Measurements on Pu (α, 273 K) yield a resistivity of 146.5 μΩ cm.